Reported measurements

formula	unit cell (measured)
Tl2Ba2CaCu2O8 (I4/mmm, 2212, refined with Cu on Tl site and about 12% Tl on Ca site, 130 K)	a = 3.85 Å, c = 29.25 Å
CsAu (Pm-3m, CsCl type)	a = 4.26 Å
SmF3 (hexagonal LaF3 type)	a = 6.96 Å, c = 7.12 Å
YVB4 (YCrB4 type, 298 K)	a = 5.97 Å, b = 11.6 Å, c = 3.48 Å
Ge8Sb2Te6Se5 (cubic)	a = 5.99 Å
Y0.5Ce1.5PbSi2S8 (trigonal)	a = 8.99 Å
Cu2SiS3 (tetragonal, low-temperature modification)	a = 5.29 Å, c = 5.08 Å
Ce (Fm-3m, α fcc (source's label), 298 K)	a = 5.14 Å
LaFe3CoSb12 (Im-3, filled skutterudite, 298 K)	a = 9.14 Å
ReF6 (orthorhombic, below transition at -3.5 C)	a = 9.61 Å, b = 8.76 Å, c = 5.06 Å
UO2(OH)2 (β, 294 K)	a = 5.64 Å, b = 6.29 Å, c = 9.94 Å
Nb0.412Rh0.588 (α4, B19 (AuCd type))	a = 2.81 Å, b = 4.81 Å, c = 4.51 Å
(Ca2CoO3)(CoO2)1.625 (monoclinic misfit-layered, single-layer-period monoclinic form)	c = 10.76 Å
KTa5O13 (orthorhombic)	a = 5.65 Å, b = 10.71 Å, c = 16.8 Å
Mn0.9Ge0.1Te (Fm-3m, cubic, high-temperature, 1208 K)	a = 6 Å
KNiCl3 (P63cm, 2H-BaNiO3 type)	a = 11.79 Å, c = 5.93 Å
Gd2Ge3Se9 (orthorhombic)	a = 6.71 Å, b = 11.87 Å, c = 22.34 Å
Ni (Fm-3m, fcc, 1473 K)	a = 3.6 Å
Fe1.6Ti0.4O3 (ilmenite-hematite solid solution, hexagonal cell)	a = 5.05 Å, c = 13.85 Å
NdVO4 (I41/amd, powder, zircon)	a = 7.33 Å, c = 6.44 Å
Mg2Gd8(SiO4)6O2 (P63/m, apatite)	a = 9.33 Å, c = 6.75 Å
Na7Cr4(PO4)(P2O7)4	a = 14.06 Å, c = 6.31 Å
HfGeS (tetragonal)	a = 3.61 Å, c = 7.94 Å
Ni0.585P0.126Sn0.289 (P63/mmc, Ni3Sn2 HT, InNi2 type, annealed at 850 C, composition by EPMA)	a = 3.91 Å, c = 5.2 Å
BiFe2(SiO4)2(OH) (bismutoferrite)	a = 5.21 Å, b = 9.02 Å, c = 7.74 Å
Ba(Fe0.5Nb0.5)O3 (Pm-3m, perovskite)	a = 4.06 Å
InF3 (R-3c, VF3 type)	a = 5.42 Å, c = 14.43 Å
VC (fcc, 1773 K)	a = 4.23 Å
Fe7Mo6 (μ)	a = 4.75 Å, c = 25.71 Å
Sr4Dy6Si6O24(OH)2 (apatite, hydrothermally synthesized)	a = 9.43 Å, c = 6.92 Å
SrTl (Pm-3m, CsCl type (B2))	a = 4.03 Å
Cr5Al8 (R3m, D8_10 (Cr5Al8 type))	a = 12.7 Å, c = 7.9 Å